As measured, KAlSi3O8 (at 589 nm, microcline (amazonite), greatest principal value) is found to have a refractive index of 1.5. Al6Si2O13 (mullite, average over directions, visible) was studied experimentally, and its refractive index equals 1.6. PbCO3 (at 589 nm, cerussite, greatest principal value) was studied experimentally, and its refractive index equals 2.1. GaSb (7e+16 carriers per cm³, at 1900 nm, p-type, 300 K) was studied experimentally, and its refractive index equals 3.8. Na2HAsO4(H2O)7 (at 589 nm, monoclinic, least principal value) was studied experimentally, and its refractive index equals 1.5. As measured, Ta2O5 (amorphous, film, at 632.8 nm, thermally oxidised sputtered tantalum) is found to have a refractive index of 2.2. InSb (at 633 nm) was studied experimentally, and its refractive index equals 4.3. SiO2 (at 546 nm, quartz, in the basal plane, 73 K) was studied experimentally, and its refractive index equals 1.5. As measured, CaMgSiO4 (at 589 nm, monticellite, middle principal value) is found to have a refractive index of 1.7. As measured, Al2SiO5 (Pnnm, at 589 nm, andalusite, least principal value) is found to have a refractive index of 1.6. NbSi2 (P6222, at 206.6 nm, C40, along c) was studied experimentally, and its refractive index equals 0.98. Pt (at 439 nm, bulk) was studied experimentally, and its refractive index equals 1.6.